{"formula": "TmFe10Si2 (I4/mmm, ThMn12 type)", "source": "lab-measured", "Curie temperature [K]": 546}
{"formula": "Nd3Co13B2", "source": "lab-measured", "Curie temperature [K]": 710}
{"formula": "Ga0.947Mn0.053As (film, 3.5e+20 carriers per cm³, p-type)", "source": "lab-measured", "Curie temperature [K]": 110}
{"formula": "TbZn (Pm-3m, CsCl type)", "source": "lab-measured", "Curie temperature [K]": 207}
{"formula": "Y3Cr0.25Fe4.75O12 (garnet)", "source": "lab-measured", "Curie temperature [K]": 515}
{"formula": "Sc0.757In0.243 (P63/mmc, DO19)", "source": "lab-measured", "Curie temperature [K]": 6}
{"formula": "EuFe2(As0.81P0.19)2 (ferromagnetic ordering of Eu sublattice; Fe orders separately at higher temperature)", "source": "lab-measured", "Curie temperature [K]": 20}
{"formula": "Nd2Fe12Mn2B", "source": "lab-measured", "Curie temperature [K]": 325}
{"formula": "EuO", "source": "lab-measured", "Curie temperature [K]": 69}
{"formula": "URhGe (Pnma)", "source": "lab-measured", "Curie temperature [K]": 9.5}
{"formula": "Co2ScSn", "source": "lab-measured", "Curie temperature [K]": 238}
{"formula": "Ba2FeMoO6 (perovskite)", "source": "lab-measured", "Curie temperature [K]": 308}